Measured properties

## Pb5(AsO4)3Cl (P21/c, mimetite-M (clinomimetite), monoclinic)
Lab-measured results
density: 7.36 g/cm³

## Na2SO4(H2O)10 (P21/c, X-ray density)
Lab-measured results
density: 1.469 g/cm³